Reported measurements

composition & method & unit cell \\
\hline
Mo(OTeF5)6 (105 K) & experiment & a = 8.934 Å, b = 8.958 Å, c = 9.053 Å \\
NaYSiO4 (orthorhombic, Pbn21) & experiment & a = 5.09 Å, b = 10.96 Å, c = 6.35 Å \\
CaAl2SiO6 (hexagonal) & experiment & a = 6.264 Å, c = 8.228 Å \\
NaAlSiO4 (polycrystal, calcium ferrite type, quenched to ambient pressure, 298 K) & experiment & b = 8.643 Å \\
Ba5Si8O21 (monoclinic) & experiment & a = 32.675 Å \\
PbBi3Ti2NbO12 & experiment & c = 33.5 Å \\
CsCdGdSe3 (orthorhombic, 153 K) & experiment & a = 4.278 Å, b = 15.832 Å, c = 11.155 Å \\
Ba10(VO4)6Cl2 (P63/m, apatite) & experiment & a = 10.55 Å, c = 7.75 Å \\